GaF3 is an insulator. Its forbidden gap is 9.8 eV. Ga2Te3 ($E_g$ = 1.1 eV) is a semiconductor.